Measured properties

formula	resistivity (measured) [μΩ cm]
Al	2.4
Al (99% Al, 373 K)	4.1
Po (Pm-3m, α (simple cubic), 298 K)	42
Nb0.85Zr0.15 (polycrystal, alloy wire, 273 K)	31
Au (100 K)	0.62
Sc (373.2 K)	75
Pt (293 K)	11
Cu0.9535Zn0.0465 (solid solution)	3